The band gap of PtTl2 is 0 eV, as it is metallic.

The band gap of Ce3PtIn11 is 0 eV, as it is metallic.